Measured properties

Experiment gives KI a cohesive energy of 122 kcal/mol. Experiment gives Nb a cohesive energy of 174.5 kcal/mol.